{"formula": "Ag (ideally pure, 200 K)", "source": "experimental", "resistivity [μΩ cm]": 1.04}
{"formula": "Cu (at 0 or 20 C, not specified which)", "source": "experimental", "resistivity [μΩ cm]": 1.72}
{"formula": "Ca65Al35 (amorphous, metallic glass)", "source": "experimental", "resistivity [μΩ cm]": 582}
{"formula": "Fe (99.9+% purity, 298 K)", "source": "experimental", "resistivity [μΩ cm]": 9.71}
{"formula": "Pd (conductivity, rounded to integer)", "source": "experimental", "resistivity [μΩ cm]": 10}
{"formula": "C (polycrystal, graphite, pyrographite, oriented crystallites, in the basal plane)", "source": "experimental", "resistivity [μΩ cm]": 200}
{"formula": "PtFe (equiatomic permanent-magnet alloy)", "source": "experimental", "resistivity [μΩ cm]": 28}
{"formula": "W (commercially pure metal, 293 K)", "source": "experimental", "resistivity [μΩ cm]": 5.4}